Values from experiment

Q: What unit cell has been measured for (Sn0.77Bi0.23Se)1.150VSe2 (film, misfit layer)?
A: c = 11.946 Å.

Task: give the experimental result for ScB12 (Fm-3m, UB12 type).
Answer: unit cell a = 7.402 Å

Q: What unit cell has been measured for TiC0.95 (cF8)?
A: a = 4.33 Å.

Q: What unit cell has been measured for K2Cu(SO4)2(H2O)6 (cyanochroite)?
A: a = 9.09 Å, b = 12.14 Å, c = 6.18 Å.

Q: What unit cell has been measured for Cu3ErSe3 (trigonal, Cu2Gd2/3Se2 type)?
A: a = 4.023 Å, c = 6.561 Å.

Task: give the experimental result for PuSe.
Answer: unit cell a = 5.773 Å

Task: give the experimental result for MoS2 (P63/mmc, hexagonal P63/mmc).
Answer: unit cell a = 3.15 Å, c = 12.39 Å

Q: What unit cell has been measured for ReSi1.75?
A: a = 3.139 Å, b = 3.12 Å, c = 7.67 Å.

Q: What unit cell has been measured for Rh0.98Mn1.04Sb0.98 (F-43m, C1b)?
A: a = 6.142 Å.

Task: give the experimental result for OsB1.6 (W2B5 type, approximate composition).
Answer: unit cell a = 2.91 Å, c = 12.91 Å

Task: give the experimental result for Bi3In5S12.
Answer: unit cell a = 33.13 Å, b = 3.87 Å, c = 14.41 Å

Q: What unit cell has been measured for NaMnFe2(PO4)3 (alluaudite)?
A: a = 12.004 Å, b = 12.533 Å, c = 6.404 Å.